compound	Curie temperature (measured) [K]
Co2MnGe	905
Co (γ)	1388
Au4V	55
MnSb (P63/mmc, NiAs type, approximate value)	590
DyFeSi	70
La0.65Ca0.3K0.05MnO3 (Pnma, polycrystal, orthorhombic perovskite, in 50 mT)	285
GdFe10.8Re1.2 (I4/mmm, ThMn12 type)	518
NpNi2 (Fd-3m, cubic Laves phase (MgCu2 type))	32
La0.6Sr0.4Fe0.1Mn0.9O3 (R-3c, polycrystal, rhombohedral perovskite)	268
Eu3Fe5O12 (Ia-3d, garnet)	566
(Cr0.9Mn0.1)2GeC	150
La0.7Ba0.15Sr0.15Mn0.9Ga0.1O3	301
CoRh0.35Cr1.65S4	200
Co (film, 1.5 monolayers on Cu(001))	150
La0.7Ca0.3MnO3 (orthorhombic perovskite, at 500 Oe)	218
EuRu4P12 (Im-3, filled skutterudite)	18